Task: give the experimental result for FeV2O4 (Fd-3m, spinel).
Answer: unit cell a = 8.46 Å

Task: give the experimental result for Pt (film, 30 nm film on MgO(100)).
Answer: unit cell a = 3.93 Å

Task: give the experimental result for NdFe12B6 (R-3m, SrNi12B6 type, metastable hexagonal phase).
Answer: unit cell a = 9.61 Å, c = 7.54 Å

Q: What unit cell has been measured for Cu7.22GeS5.22I0.78 (cubic)?
A: a = 10.01 Å.

Q: What unit cell has been measured for BaMg(CO3)2 (R32, norsethite, natural)?
A: a = 5.02 Å.

Q: What unit cell has been measured for KCa14Si24O60(OH)5(H2O)5 (reyerite, natural, minor Na+Al for Si)?
A: a = 9.74 Å, c = 19.04 Å.

Q: What unit cell has been measured for La0.91Ce0.09FeO3 (powder, orthorhombic perovskite)?
A: a = 5.56 Å, b = 7.85 Å, c = 5.55 Å.

Task: give the experimental result for CsCeSiSe4 (orthorhombic).
Answer: unit cell a = 6.68 Å, b = 7.05 Å, c = 18.41 Å

Q: What unit cell has been measured for KY(MoO4)2 (orthorhombic, Pbna setting)?
A: a = 18.23 Å, b = 7.95 Å, c = 5.07 Å.

Task: give the experimental result for H3BO3 (triclinic cell, 105 K).
Answer: unit cell a = 7.02 Å, b = 7.04 Å, c = 6.35 Å

Q: What unit cell has been measured for Ag7SnS5Br (cubic)?
A: a = 10.77 Å.

Q: What unit cell has been measured for SiC (90R)?
A: c = 226.6 Å.

Task: give the experimental result for KFe3(SO4)2(OH)6 (jarosite, synthetic).
Answer: unit cell c = 17.13 Å

Task: give the experimental result for Na2In2GeS6 (monoclinic).
Answer: unit cell b = 7.82 Å

Q: What unit cell has been measured for CsAuO (I-4, tetragonal, KAgO type)?
A: a = 10.16 Å, c = 6.17 Å.

Task: give the experimental result for Sr10(PO4)6Cl2 (P63/m, apatite).
Answer: unit cell a = 9.88 Å